Measured properties

As measured, Ca (298 K) is found to have a density of 1.545 g/cm³. H2O (ice, 273 K) was studied experimentally, and its density equals 0.915 g/cm³. As measured, Al2Si2O5(OH)4 (nacrite) is found to have a density of 2.5 g/cm³. As measured, P (metallic (Hittorf), 288 K) is found to have a density of 2.34 g/cm³. As measured, ClO3F (powder, tetragonal, low-temperature solid) is found to have a density of 2.19 g/cm³. Zn was studied experimentally, and its density equals 7.138 g/cm³. Nd0.33TaO3 (perovskite, from unit-cell volume) was studied experimentally, and its density equals 7.729 g/cm³. As measured, In2O3 (R-3c, rhombohedral, calculated from the unit cell) is found to have a density of 7.31 g/cm³. As measured, AgPb46As26Sb23S120 (polloneite, monoclinic, calculated from X-ray cell) is found to have a density of 5.77 g/cm³. As measured, Na2MoO4 (Fd-3m, cubic, H1_1 type) is found to have a density of 3.6 g/cm³. YSb (cubic) was studied experimentally, and its density equals 5.97 g/cm³. Si0.8H0.2 (amorphous, film, hydrogenated amorphous silicon, 20 at.% H) was studied experimentally, and its density equals 2.11 g/cm³.